formula, source, electronic permittivity
"CdSe (in the basal plane, 300 K)", experimental, 6.2
"CaCO3 (calcite, extrapolated from visible refractive index, in the basal plane)", experimental, 2.683
CdS, experimental, 5.24
"SnS (along b, 298 K)", experimental, 16